compound & method & effective paramagnetic moment [μB] \\
\hline
K2RuCl6 (for Ru, 300 K) & experiment & 2.9 \\
RbNiBr3 (from Curie-Weiss law, for Ni) & experiment & 3.51 \\
NdNi2B2C (for Nd) & experiment & 3.6 \\
PdF2 (P42/mnm, powder, rutile, for Pd, 298 K) & experiment & 1.84 \\